Reported measurements

As measured, Ga (enthalpy of atomisation at 298.15 K, 298.15 K) is found to have a cohesive energy of 277 kJ/mol.
As measured, Tl (sublimation enthalpy) is found to have a cohesive energy of 181 kJ/mol.
As measured, Mg is found to have a cohesive energy of 146.9 kJ/mol.
As measured, Se (grey, atomisation enthalpy) is found to have a cohesive energy of 227 kJ/mol.
As measured, Mo (atomization enthalpy at 298 K, 298 K) is found to have a cohesive energy of 658.1 kJ/mol.
As measured, Cu (enthalpy of atomization) is found to have a cohesive energy of 338.3 kJ/mol.
Pt (ccp, atomization enthalpy at 298.15 K, not 0 K, 298.15 K) was studied experimentally, and its cohesive energy equals 565.7 kJ/mol.
Cu (fcc, atomization enthalpy at 298 K, 298 K) was studied experimentally, and its cohesive energy equals 339.3 kJ/mol.
Er (standard enthalpy of atomisation from the element's standard state, not 0 K energy) was studied experimentally, and its cohesive energy equals 317 kJ/mol.
As measured, Cu (Fm-3m, fcc, heat of sublimation, standard conditions) is found to have a cohesive energy of 340 kJ/mol.
Sn (atomization enthalpy at 298 K, 298 K) was studied experimentally, and its cohesive energy equals 301.2 kJ/mol.
Hf (standard sublimation enthalpy, 298 K) was studied experimentally, and its cohesive energy equals 618.4 kJ/mol.